formula	heat capacity (lab-measured) [J/(mol K)]
H3BO3 (298 K)	82
MnCO3 (rhodochrosite, 298 K)	81
SiO2 (amorphous, fused silica, mean over 0-100 C, 273 to 373 K)	50
Li (296 K)	25